Measured properties

In the laboratory, Ca5(SiO4)2(SO4) (Pnma, at 589 nm, silicocarnotite type, greatest principal value) shows a refractive index of 1.64.